Measured properties

Q: What band gap has been measured for BiZn2VO6?
A: 2.4 eV.

Q: What band gap has been measured for LaPO4?
A: 8.7 eV.

Q: What band gap has been measured for GaN (direct, 0 K)?
A: 3.51 eV.

Q: What band gap has been measured for Li2Ga2GeS6 (orthorhombic, 300 K)?
A: 3.51 eV.

Task: give the experimental result for PbSbBiS4 (orthorhombic).
Answer: band gap 0.6 eV

Task: give the experimental result for InP (F-43m, zinc blende, direct).
Answer: band gap 1.42 eV

Q: What band gap has been measured for CdSiP2 (I-42d, chalcopyrite, pseudodirect, absorption, 300 K)?
A: 2.2 eV.

Task: give the experimental result for Bi2S3 (film, orthorhombic, direct, n-type).
Answer: band gap 1.25 eV